What is the band gap of Ag₂GeTe₃? It is about 0.25 eV. It takes 2.57 eV to lift an electron across the band gap of CuLa₃GeS₇.